Measured properties

In the laboratory, Mo (fibre or wire) shows a Young's modulus of 329 GPa. According to lab measurements, Ti2AlN (film, magnetron-sputtered film, indentation depth up to 100 nm) has a Young's modulus of 243 GPa. In the laboratory, NbC0.97 (polycrystal, hot-pressed, adjusted to zero porosity, 298 K) shows a Young's modulus of 510 GPa. According to lab measurements, InP (F-43m, zincblende, from measured elastic constants, along [111], 300 K) has a Young's modulus of 113 GPa.